Table 1. Band gap of some solids
Material	Eg (eV)
Hg₂Mg	0
Hg₃TaF₆	0